Values from experiment

## Lu (298 K)
Experimental results
cohesive energy: 4.4 eV per atom

## N (hexagonal)
Experimental results
cohesive energy: 4.92 eV per atom